Reported measurements

Sr (fit at T near theta/2, calorimetric) | measured | Debye temperature 170 K
Tl (calorimetric) | measured | Debye temperature 93 K
Nb (approximate value) | measured | Debye temperature 250 K
ZrB2 (resistivity) | measured | Debye temperature 700 K
NiO (Fm-3m, NaCl structure, from measured elastic constants, elastic) | measured | Debye temperature 578 K
Mn (low-temperature limit, calorimetric) | measured | Debye temperature 410 K
Er (hcp (α), 298 K) | measured | Debye temperature 163 K
KI | measured | Debye temperature 121 K
Pt | measured | Debye temperature 225 K
Li (P63/mmc, hcp, calorimetric) | measured | Debye temperature 355 K
Na | measured | Debye temperature 156.5 K
Zr0.5Nb0.5 | measured | Debye temperature 238 K
Ba8Pd4Si42 (type-I clathrate, diffraction) | measured | Debye temperature 452 K